Laboratory data

As measured, Au (film, hot electrons at 0.85 eV, films on Ge and Si, 298 K) is found to have an electron mean free path of 23 nm.